Measured properties

According to lab measurements, MgK(PO3)3 (R3) has a unit cell of a = 10.17 Å, c = 7.01 Å. According to lab measurements, Zr (cph) has a unit cell of a = 3.23 Å. According to lab measurements, Pr(Pr0.03Fe0.87Mo0.10)12 (I4/mmm, ThMn12 type) has a unit cell of a = 8.59 Å, c = 4.78 Å. In the laboratory, ZnFeMnO4 (Fd-3m, cubic spinel, 298 K) shows a unit cell of a = 8.49 Å. According to lab measurements, Pr2Fe17 has a unit cell of a = 8.57 Å. In the laboratory, La(Zn0.5Ru0.5)O3 (perovskite) shows a unit cell of a = 7.97 Å. According to lab measurements, PtZn (P4/mmm, CuAu I type (L1_0)) has a unit cell of a = 4.03 Å, c = 3.47 Å. According to lab measurements, PuNi2 (Fd-3m, MgCu2 type) has a unit cell of a = 7.14 Å. According to lab measurements, ZrSi2 (orthorhombic) has a unit cell of c = 3.68 Å. In the laboratory, CeIrGe3 (I4mm, BaNiSn3 type) shows a unit cell of c = 10.03 Å. According to lab measurements, LiTa3O8 (H (high-temperature)) has a unit cell of a = 16.7 Å, b = 3.84 Å, c = 8.93 Å. According to lab measurements, Ar (P63/mmc, hexagonal close packed, metastable phase, 21 K) has a unit cell of a = 3.76 Å, c = 6.14 Å. In the laboratory, Au4Mn (ordered; fcc-type pseudo-cell, 293 K) shows a unit cell of a = 4.08 Å, c = 4.02 Å. In the laboratory, Ni3Pb2S2 (shandite) shows a unit cell of c = 13.65 Å. According to lab measurements, Th2K(PO4)3 has a unit cell of a = 17.57 Å, b = 6.86 Å, c = 8.14 Å. According to lab measurements, LiY(PO3)4 (298 K) has a unit cell of a = 16.24 Å, b = 7.02 Å, c = 9.55 Å.